Reported measurements

- Pr (α, 298 K): shear modulus (measured) 14.8 GPa
- Ti (polycrystal, 99.0% Ti, annealed bar): shear modulus (measured) 44.8 GPa
- Sr: shear modulus (measured) 6.03 GPa
- Al (approximate value): shear modulus (measured) 25 GPa
- Fe (polycrystal, α, random orientation): shear modulus (measured) 82.38 GPa
- WSi2: shear modulus (measured) 204 GPa
- Ni: shear modulus (measured) 79.5 GPa
- Mo: shear modulus (measured) 115 GPa
- MnO (manganosite, Hill average from single-crystal moduli, 298 K): shear modulus (measured) 68.3 GPa
- Pb (Fm-3m, fcc, 300 K): shear modulus (measured) 7.3 GPa
- Au (maximum over directions, along [100]): shear modulus (measured) 40.21 GPa
- Ni2SiO4 (olivine, Hill average of single-crystal constants, 298 K): shear modulus (measured) 80.7 GPa
- Li: shear modulus (measured) 4.3 GPa
- K2Si4O9 (amorphous): shear modulus (measured) 19.35 GPa
- Mn (complex cubic): shear modulus (measured) 77.6 GPa
- CsI (Pm-3m, CsCl type, Hill average from single-crystal constants, 286 K): shear modulus (measured) 7.37 GPa
- Pd77.5Cu6Si16.5 (amorphous, 298 K): shear modulus (measured) 34.8 GPa
- Co: shear modulus (measured) 82 GPa
- MgO (polycrystal average from single-crystal values, 298 K): shear modulus (measured) 131 GPa
- Al2O3 (ceramic, trigonal, polycrystal average computed from measured single-crystal data, 293 K): shear modulus (measured) 163 GPa
- K (298 K): shear modulus (measured) 1.7 GPa
- SiO2 (amorphous, glass, 1369 K): shear modulus (measured) 34.15 GPa
- Mg (minimum over crystal directions): shear modulus (measured) 16.5 GPa
- GaAs (single-crystal shear modulus c', not polycrystal average, 300 K): shear modulus (measured) 32.6 GPa
- MgSiO3 (perovskite (orthorhombic), isotropic average, 298 K): shear modulus (measured) 184.2 GPa
- Pb (Fm-3m, fcc): shear modulus (measured) 8.5 GPa
- W (same maximum and minimum over directions): shear modulus (measured) 152 GPa
- Mo (298 K): shear modulus (measured) 120.6 GPa
- Mo (Im-3m, bcc): shear modulus (measured) 118 GPa
- Ni (commercially pure nickel (Ni 200), 373 K): shear modulus (measured) 77.9 GPa
- Mg0.8Fe0.2SiO3 (orthorhombic pyroxene, isotropic average, 298 K): shear modulus (measured) 74.9 GPa
- (ZrO2)0.88(Y2O3)0.12 (Fm-3m, cubic, typical composition, 12% yttria): shear modulus (measured) 88.6 GPa